Reported measurements

Xe(H2O)6 (solid, 298 K) | measured | formation enthalpy -428 kcal/mol
GdSn3 (Pm-3m, AuCu3 type, 298 K) | measured | formation enthalpy -48.78 kcal/mol
WO3 (yellow form, 298 K) | measured | formation enthalpy -200.84 kcal/mol
PuAl3 (298 K) | measured | formation enthalpy -35.4 kcal/mol
MgO (Fm-3m, rock salt) | measured | formation enthalpy -146 kcal/mol
HPO3 (relative to white phosphorus) | measured | formation enthalpy -228.2 kcal/mol
Mn4N (298 K) | measured | formation enthalpy -30 kcal/mol
UICl3 (298 K) | measured | formation enthalpy -219.9 kcal/mol
RhHg2 | measured | formation enthalpy -13.6 kcal/mol
BaI2(H2O)2 | measured | formation enthalpy -291.7 kcal/mol
NbCo2 (298 K) | measured | formation enthalpy -13.7 kcal/mol
Co(NO3)2(H2O)2 (298 K) | measured | formation enthalpy -244.2 kcal/mol